Experimental results

Measurements on Sb (conductivity, 83 K) yield a resistivity of 10.5 μΩ cm. By experiment, one obtains for Pb (at 0.95 of melting temperature) a resistivity of 43.1 μΩ cm.